Reported measurements

## Cr2O3 (O 1s, average of database entries, for O)
Lab-measured results
core-level binding energy: 530.2 eV